Laboratory data

HAlSi2O6 (P6222, β-quartz type, 298 K) by measurement -> unit cell a = 5.083 Å, c = 5.509 Å
Cu0.071Cr0.944Fe1.985O4 (Fd-3m, powder, spinel, 298 K) by measurement -> unit cell a = 8.39 Å
GdMn2Si2 (I4/mmm, powder, ThCr2Si2 type) by measurement -> unit cell a = 3.951 Å, c = 10.479 Å
HoCo3H4.2 by measurement -> unit cell a = 5.25 Å, c = 26.32 Å
RbCaF3 (perovskite-type) by measurement -> unit cell a = 4.452 Å
Rh5Si3 by measurement -> unit cell a = 5.32 Å, b = 10.13 Å, c = 3.9 Å
Eu3(BO3)2 (R-3c, rhombohedral) by measurement -> unit cell a = 9.069 Å, c = 12.542 Å
Pb6Bi2S9 (heyrovskyite) by measurement -> unit cell a = 13.69 Å
Fe0.51Pt0.49 (P4/mmm, film, L1_0, epitaxial (001) film on MgO, order parameter 0.93) by measurement -> unit cell a = 3.863 Å, c = 3.71 Å
Mg0.9Al0.2Si0.9O3 (perovskite) by measurement -> unit cell a = 4.773 Å
VSi2 (hexagonal) by measurement -> unit cell c = 6.374 Å
NbSi2 (P6222, C40) by measurement -> unit cell a = 4.819 Å, c = 6.592 Å
NaHg (orthorhombic) by measurement -> unit cell a = 7.19 Å, b = 10.79 Å, c = 5.21 Å
U (β (tetragonal), form stable at 640-760 C) by measurement -> unit cell a = 10.759 Å, c = 5.656 Å
Cs2ZrF6 (K2GeF6 type) by measurement -> unit cell a = 6.41 Å, c = 5.01 Å
VOBr by measurement -> unit cell a = 3.775 Å, b = 3.38 Å, c = 8.425 Å
YbVO4 (I41/amd, zircon) by measurement -> unit cell a = 7.043 Å, c = 6.248 Å
EuB6 (Pm-3m, CaB6 type) by measurement -> unit cell a = 4.175 Å
Pd2Si (P-62m, hexagonal, large cell) by measurement -> unit cell a = 13.055 Å, c = 27.49 Å
RbMnCl3(H2O)2 (β, triclinic cell) by measurement -> unit cell a = 6.65 Å, b = 7.01 Å, c = 9.03 Å
Nd1.1FeCo3B4 ((Fe,Co)-B sublattice subcell of composite structure, 298 K) by measurement -> unit cell c = 3.82 Å
K6Na3Al9Si27O72(H2O)21 (P6/mmm, zeolite L) by measurement -> unit cell c = 7.5 Å
Ba2CuO3 (orthorhombic, in flowing argon, 973 K) by measurement -> unit cell a = 4.137 Å, b = 3.799 Å, c = 13.156 Å
Al8Fe4Zr (I4/mmm) by measurement -> unit cell a = 8.631 Å, c = 5.015 Å
Th2(PO4)2(HPO4)(H2O) by measurement -> unit cell a = 6.702 Å, b = 7.015 Å, c = 11.184 Å
SrZn0.5W0.5O3 (perovskite, pseudocubic subcell, cube root of volume per formula unit) by measurement -> unit cell a = 3.975 Å
Sm(OH)2Cl (1s monoclinic) by measurement -> unit cell a = 6.161 Å
Hg3Tl4Sb2As8S20 (vrbaite) by measurement -> unit cell a = 13.399 Å, b = 23.389 Å, c = 11.287 Å
Cu2Ge0.75Sn0.25Se3 (tetragonal) by measurement -> unit cell a = 5.61 Å, c = 5.55 Å
VOBr2 (powder) by measurement -> unit cell a = 3.542 Å, b = 12.696 Å, c = 3.827 Å
BaCe0.7Zr0.1Y0.2O3 (ceramic, orthorhombic perovskite, oxygen-deficient, O3-delta) by measurement -> unit cell a = 8.859 Å, b = 6.16 Å, c = 6.162 Å
Xe(TeF5O)2 by measurement -> unit cell a = 9.83 Å, b = 8.73 Å, c = 12.97 Å